Reported measurements

Measurements on Ni3Sn4 (monoclinic) yield a resistivity of 28.5 μΩ cm.
By experiment, one obtains for Bi2Sr2CaCu2O8 (Bi2212, in the basal plane, 300 K) a resistivity of 150 μΩ cm.
By experiment, one obtains for Cu0.893Ni0.107 (polycrystal, 293 K) a resistivity of 13.89 μΩ cm.
Measurements on Rh (293 K) yield a resistivity of 4.8 μΩ cm.
Measurements on Zn (373 K) yield a resistivity of 7.9 μΩ cm.
By experiment, one obtains for W a resistivity of 5.3 μΩ cm.
Measurements on Li (solid at melting point, 453.7 K) yield a resistivity of 15.59 μΩ cm.
By experiment, one obtains for La4Re6O19 (KSbO3 type, 300 K) a resistivity of 14000 μΩ cm.
By experiment, one obtains for TiC (Fm-3m, NaCl type) a resistivity of 45 μΩ cm.
By experiment, one obtains for In (100 K) a resistivity of 2.3 μΩ cm.
Measurements on Cu0.2562Au0.7438 (300 K) yield a resistivity of 10.91 μΩ cm.
By experiment, one obtains for Cu0.6831Ni0.3169 (300 K) a resistivity of 36.76 μΩ cm.